SiC (293 to 1273 K) by measurement -> linear thermal expansion coefficient 5.2 10⁻⁶/K
Sn (tetragonal, along c, 293 K) by measurement -> linear thermal expansion coefficient 30.5 10⁻⁶/K
Fe (bcc, 273 to 873 K) by measurement -> linear thermal expansion coefficient 14.6 10⁻⁶/K
Gd (α, along a, 373 K) by measurement -> linear thermal expansion coefficient 9.1 10⁻⁶/K
LiFePO4 (powder, along c, 300 to 773 K) by measurement -> linear thermal expansion coefficient 18.9 10⁻⁶/K
Ni3Al (300 K) by measurement -> linear thermal expansion coefficient 12.5 10⁻⁶/K
Al2TiO5 (ceramic, pseudobrookite type, microcracked ceramic) by measurement -> linear thermal expansion coefficient 1.5 10⁻⁶/K
TaC (Fm-3m, B1, mean coefficient) by measurement -> linear thermal expansion coefficient 7.4 10⁻⁶/K